| formula | Néel temperature [K], measured |
|---|---|
| Pu3S4 (I-43d, Th3P4 type) | 10 |
| FeO (wüstite, iron-deficient Fe1-xO) | 198 |
| CePd2Si2 | 10 |
| PrMnO3 (perovskite, ordering of Mn moments, antiferromagnetic sample) | 91 |
| Sr2NiWO6 | 59 |
| Cr0.7Mn0.3As | 263 |
| YBa2Cu2.8Co0.2O6.32 (powder, approximate) | 376 |
| CsNiCl3 | 4.6 |
| Mn3Al2Ge3O12 (Ia-3d, garnet, approximate) | 7 |
| MnBr2(H2O)4 | 2.1 |
| Ce(Os0.7Fe0.3)2Al10 (Cmcm, polycrystal, YbFe2Al10 type, transition T0, continuous with antiferromagnetic CeOs2Al10) | 25 |
| Co(OH)2 (β) | 12 |